Values from experiment

composition	elastic constant C44 (measured) [GPa]
PbSe (cubic)	16
LiCl	28